Experimental results

Task: give the experimental result for H7P(Mo2O7)6(H2O)28.
Answer: density 2.53 g/cm³

Q: What density has been measured for SrLu2Se4 (Pnma, CaFe2O4 type)?
A: 6.74 g/cm³.

Task: give the experimental result for Kr (solid, solid state).
Answer: density 2.82 g/cm³

Task: give the experimental result for SiB14 (β-rhombohedral boron type, 300 K).
Answer: density 2.51 g/cm³

Task: give the experimental result for AgI (cubic, 303 K).
Answer: density 5.683 g/cm³

Q: What density has been measured for Cu2(OH)3Cl (paratacamite)?
A: 3.74 g/cm³.

Task: give the experimental result for V (Im-3m, bcc, 293 K).
Answer: density 6.16 g/cm³

Task: give the experimental result for CsH (Fm-3m, rock salt, X-ray density).
Answer: density 3.41 g/cm³

Task: give the experimental result for KMgBO3 (P213, powder, X-ray density).
Answer: density 2.543 g/cm³

Q: What density has been measured for SiO2 (α-tridymite)?
A: 2.25 g/cm³.

Q: What density has been measured for V16N1.5 (P42/mnm, tetragonal, X-ray density)?
A: 6 g/cm³.

Task: give the experimental result for ZrC0.16N0.65 (Fm-3m, polycrystal, NaCl type).
Answer: density 7.007 g/cm³

Task: give the experimental result for NiFe2O4 (spinel, X-ray density).
Answer: density 5.37 g/cm³

Task: give the experimental result for Ag2Hg3 (Im-3m, moschellandsbergite (γ-phase silver amalgam), cubic, calculated from X-ray cell).
Answer: density 13.5 g/cm³

Task: give the experimental result for KFeS2.
Answer: density 2.563 g/cm³

Q: What density has been measured for ZnAl2Te4 (defect chalcopyrite, structure assignment uncertain)?
A: 4.95 g/cm³.

Q: What density has been measured for AgFeS2 (I-42d, chalcopyrite)?
A: 4.53 g/cm³.

Q: What density has been measured for NaI (260 K)?
A: 3.6884 g/cm³.

Task: give the experimental result for FeO (wustite).
Answer: density 5.75 g/cm³

Task: give the experimental result for VP (NiAs type, 298 K).
Answer: density 4.7 g/cm³

Q: What density has been measured for CaTiSiO5 (sphene)?
A: 3.48 g/cm³.

Q: What density has been measured for SiO2 (dodecasil 1H, guest-free microporous framework)?
A: 1.843 g/cm³.

Task: give the experimental result for Mg3Si2O5(OH)4 (chrysotile, calculated from X-ray cell).
Answer: density 2.573 g/cm³

Q: What density has been measured for ThS (face-centred cubic)?
A: 9.56 g/cm³.